Reported measurements

As measured, W (standard enthalpy of vaporization to monatomic gas at 298 K, 298 K) is found to have a cohesive energy of 851 kJ/mol.
Pb (enthalpy of atomization at room temperature, 298 K) was studied experimentally, and its cohesive energy equals 195 kJ/mol.
As measured, Cs (Im-3m, bcc, sublimation enthalpy) is found to have a cohesive energy of 79 kJ/mol.
S (standard enthalpy of atomisation) was studied experimentally, and its cohesive energy equals 276.98 kJ/mol.
Cr (enthalpy of atomisation at 25 C, 298 K) was studied experimentally, and its cohesive energy equals 397 kJ/mol.
C (graphite, atomisation enthalpy at 25 C, 298 K) was studied experimentally, and its cohesive energy equals 716.7 kJ/mol.
Re (P63/mmc, hexagonal close-packed, standard sublimation enthalpy) was studied experimentally, and its cohesive energy equals 791 kJ/mol.
As measured, Be (standard enthalpy of sublimation) is found to have a cohesive energy of 322 kJ/mol.